Measured properties

Researchers measured TlNiF3 (6H, 77 K) and found that its saturation moment per atom is 0.084 μB.
When NpFe4P12 (Im-3, filled skutterudite, easy axis, below 1 T, along [100], 5 K) is measured, the saturation moment per atom is 0.079 μB.